As measured, MgO is found to have a band gap of 7.5 eV.
As measured, InP (F-43m, zincblende, direct, thermal gap, 300 K) is found to have a band gap of 1.3 eV.
Ga0.086In0.914As (direct, n = 1e17 to 4e17 cm-3, optical absorption and luminescence, 77 K) was studied experimentally, and its band gap equals 0.5 eV.
Na6Pb3(PS4)4 (β, cubic) was studied experimentally, and its band gap equals 2.6 eV.